Laboratory data

YBa2Cu4O8 (Y124) was studied experimentally, and its superconducting temperature equals 79 K.
TiN (fcc) was studied experimentally, and its superconducting temperature equals 4.8 K.
As measured, YBa2Cu3O7 (Pmmm, orthorhombic Y-123, slightly oxygen-deficient, O7-delta) is found to have a superconducting temperature of 92 K.
As measured, La1.85Sr0.15CuO4 (I4/mmm, oxygen content 4-δ) is found to have a superconducting temperature of 40 K.
As measured, TiC is found to have a superconducting temperature of 1.1 K.
As measured, CeCu2Si2 (I4/mmm, polycrystal, ThCr2Si2 type, cast sample, <200 ppm Fe) is found to have a superconducting temperature of 0.49 K.
As measured, Mo (amorphous, film) is found to have a superconducting temperature of 9 K.
As measured, Al2Lu (Fd-3m, C15 (Cu2Mg type)) is found to have a superconducting temperature of 1 K.
As measured, PdTe2.3 (P-3m1, C6) is found to have a superconducting temperature of 1.9 K.
As measured, ErNi2B2C is found to have a superconducting temperature of 11 K.
As measured, Bi2Sr2CaCu2O8 (Bi2212, optimally doped) is found to have a superconducting temperature of 95 K.
As measured, Nb0.965O0.035 (oxygen in solid solution) is found to have a superconducting temperature of 6.1 K.
Hg0.698Tl0.302 was studied experimentally, and its superconducting temperature equals 3.9 K.
As measured, ThPd2B2C (I4/mmm, LuNi2B2C type) is found to have a superconducting temperature of 14 K.
As measured, NbSe2 (2H) is found to have a superconducting temperature of 7 K.
As measured, YC2 (I4/mmm, CaC2 type, onset, heat-treated stoichiometric sample) is found to have a superconducting temperature of 4 K.
(Nb0.5Mo0.5)3Al (Pm-3n, Cr3Si type) was studied experimentally, and its superconducting temperature equals 4.9 K.
As measured, Mo2BC is found to have a superconducting temperature of 6.3 K.
Ta0.53Ti0.47 was studied experimentally, and its superconducting temperature equals 8.1 K.
AsNb3 (PTi3 type) was studied experimentally, and its superconducting temperature equals 0.3 K.
As measured, Bi2Sr2CaCu2O8 (Bi-2212, approximate value) is found to have a superconducting temperature of 85 K.
Mo2BC was studied experimentally, and its superconducting temperature equals 5.4 K.
As measured, Hg (R-3m, α, A10) is found to have a superconducting temperature of 4.2 K.
As measured, Zr2Ru3Si4 is found to have a superconducting temperature of 5.7 K.
RuSr2Gd0.5Eu0.5Cu2O8 (polycrystal, onset, at resistivity maximum; zero resistance slightly above 19 K) was studied experimentally, and its superconducting temperature equals 41 K.
Sn (film, condensed thin film) was studied experimentally, and its superconducting temperature equals 3.6 K.
As measured, ZrB is found to have a superconducting temperature of 2.8 K.
LaC2 (I4/mmm, CaC2 type, body-centered tetragonal) was studied experimentally, and its superconducting temperature equals 1.6 K.
As measured, Tc2Zr (P63/mmc, C14) is found to have a superconducting temperature of 7.6 K.
As measured, Pd2SnYb (D0_3 (BiF3 type)) is found to have a superconducting temperature of 1.8 K.
Nb (film, highest value, enhanced by optimised thin-film deposition) was studied experimentally, and its superconducting temperature equals 10 K.
Mo0.3053Re0.3053Ru0.3053Pd0.042Pt0.042C0.3 (fcc) was studied experimentally, and its superconducting temperature equals 2.5 K.